Values from experiment

Na3PO4(H2O)8 (at 589 nm, middle principal value) by measurement -> refractive index 1.5
SiC (F-43m, 3C) by measurement -> refractive index 2.5
AgGaS2 (at 490 nm, along c, 293 K) by measurement -> refractive index 2.7
BaTiO3 (cubic, mean index) by measurement -> refractive index 2.4
Pb (at 579 nm, 298 K) by measurement -> refractive index 2.6
TiO2 (P42/mnm, at 546 nm, rutile, along c, 293 K) by measurement -> refractive index 3
AlF3 (film, at 550 nm) by measurement -> refractive index 1.4
Na4ZrSi6O15(OH)2(H2O) (Pnc2, at 589 nm, terskite, least principal value) by measurement -> refractive index 1.6
Be2BO3(OH) (at 589 nm, hambergite, greatest principal value) by measurement -> refractive index 1.6
H2O (at 486 nm, hexagonal ice, in the basal plane, 270 K) by measurement -> refractive index 1.3
Ge (film, in the infrared, slightly above bulk value) by measurement -> refractive index 4.2
Nb2O5 (film, at 632.8 nm, sputtered) by measurement -> refractive index 2.3
AgGaS2 (at 1064 nm, in the basal plane, 298 K) by measurement -> refractive index 2.5
FeOOH (at 589 nm, γ, lepidocrocite, middle principal value) by measurement -> refractive index 2.2
Na4Sn5O2S10(H2O)18 (at 589 nm, average index) by measurement -> refractive index 1.8
K2SnCl6 (at 589 nm, cubic) by measurement -> refractive index 1.7